GaP (donor, for Se) by measurement -> defect level below the conduction band 0.105 eV
Ge (donor, ground state, for Sb) by measurement -> defect level below the conduction band 0.0098 eV
SiC (F-43m, 3C, donor, for N) by measurement -> defect level below the conduction band 0.0565 eV
Si (Se2 centre, Se-implanted and annealed at 1200 C, for Se2) by measurement -> defect level below the conduction band 0.19 eV
Si (labelled D (electron trap), implanted impurity, for Cs) by measurement -> defect level below the conduction band 0.28 eV
CdGeP2 (I-42d, donor, for In, 2.4 to 300 K) by measurement -> defect level below the conduction band 0.25 eV
Si (acceptor, for Pt) by measurement -> defect level below the conduction band 0.21 eV
SiC (P63mc, 4H, acceptor, Cr3 centre, for Cr) by measurement -> defect level below the conduction band 0.74 eV